Experimental results

BaO (extrapolated to infinite wavelength) by measurement -> refractive index 1.883
Mn3O4 (at 671 nm, least principal value) by measurement -> refractive index 2.15
CaWO4 (at 400 nm) by measurement -> refractive index 1.91
As2S3 (film, at 3800 nm) by measurement -> refractive index 2.41